Reported measurements

BaNi2Fe16O27 (W-type hexaferrite) | experimental | density 5.3 g/cm³
TlMnBr3 (Pnma, NH4CdCl3 type) | experimental | density 5.8 g/cm³